Experimental results

La0.9Sr0.1Cr0.95Al0.05O3 (perovskite, in wet H2, oxygen content 3-delta, 320 to 1270 K) by measurement -> linear thermal expansion coefficient 11 10⁻⁶/K
Al2O3 (1473 K) by measurement -> linear thermal expansion coefficient 9.7 10⁻⁶/K
Al2O3 (ruby, Cr-doped, 1.6e19 cm-3, 300 K) by measurement -> linear thermal expansion coefficient 5.8 10⁻⁶/K
GaPO4 (alpha-quartz type, along c, 298 K) by measurement -> linear thermal expansion coefficient 3.7 10⁻⁶/K
Ca2MnO3.8F0.2 (I4/mmm, powder, K2NiF4 type, mean above 500 C, where c has its minimum, along c) by measurement -> linear thermal expansion coefficient 7.3 10⁻⁶/K
Ti (P63/mmc, α, hexagonal close-packed, in the basal plane, 298 to 673 K) by measurement -> linear thermal expansion coefficient 10 10⁻⁶/K
Mg2Al4Si5O18 (ceramic, cordierite, 97% dense, 673 K) by measurement -> linear thermal expansion coefficient 2 10⁻⁶/K
Cr2O3 (R-3c, corundum, above Néel temperature, along c) by measurement -> linear thermal expansion coefficient 5.1 10⁻⁶/K